Reported measurements

When BaSO4 (Pnma, at 687 nm, baryte, middle principal value, 291 K) is measured, the refractive index is 1.6337. Researchers measured Mn3Al2(SiO4)3 (at 589 nm, spessartine, natural mineral) and found that its refractive index is 1.8105. When CaCO3 (at 589.3 nm, in the basal plane, 300 K) is measured, the refractive index is 1.658. When MgSO4(H2O)6 (at 589 nm, hexahydrite, greatest principal value) is measured, the refractive index is 1.465. When HfO2 (film, at 500 nm, ion-beam sputtered, annealed 400 C in air, average over graded film) is measured, the refractive index is 2.0276. When Sb2S3 (film, at 589 nm) is measured, the refractive index is 2.8. Researchers measured NH4H2PO4 (at 1064 nm, in the basal plane) and found that its refractive index is 1.507. When C (Fd-3m, diamond, white light) is measured, the refractive index is 2.417. Researchers measured Na2Ce(SO4)3(H2O)3 (at 589 nm, greatest principal value) and found that its refractive index is 1.698. Researchers measured Mn3Al2Si3O12 (Ia-3d, at 589 nm, spessartite garnet) and found that its refractive index is 1.81. Researchers measured TiO2 (P42/mnm, at 589 nm, rutile, in the basal plane) and found that its refractive index is 2.62. When GaAs (at photon energy near the band gap, 300 K) is measured, the refractive index is 3.655. Researchers measured ZnS (F-43m, at 413.3 nm, cubic) and found that its refractive index is 2.54. Researchers measured PbSeO3 (P21/m, at 589 nm, molybdomenite, greatest principal value) and found that its refractive index is 2.14. When CoSO4(H2O)7 (at 589 nm, bieberite, least principal value) is measured, the refractive index is 1.477. Researchers measured KFe3(SO4)2(OH)6 (at 589 nm, jarosite, in the basal plane) and found that its refractive index is 1.817. When TiO2 (film, at 800 nm, substrate at 300 C) is measured, the refractive index is 2.31. When RbTiOAsO4 (Pna21, at 1064 nm, orthorhombic, greatest principal value) is measured, the refractive index is 1.885. When Al2O3 (R-3c, sapphire, visible light) is measured, the refractive index is 1.76. When InPS4 (at 643.8 nm, in the basal plane) is measured, the refractive index is 2.3495. When LiF (approximate) is measured, the refractive index is 1.39. Researchers measured CaV2O6(H2O)4 (at 589 nm, rossite, least principal value) and found that its refractive index is 1.71. When LiTaO3 (at 700 nm) is measured, the refractive index is 2.1652. When NaCl (at 10600 nm, 298 K) is measured, the refractive index is 1.5.